composition & method & shear modulus [GPa] \\
\hline
CaMg(CO3)2 (dolomite, Voigt-Reuss-Hill average, 298 K) & experiment & 45.7 \\
K2CuF4 (tetragonal, Hill average of single-crystal constants, 298 K) & experiment & 20.28 \\
Si3N4 (ceramic, re-sintered, porosity below 0.2%) & experiment & 100 \\
K (isotropic-solid value) & experiment & 1.7 \\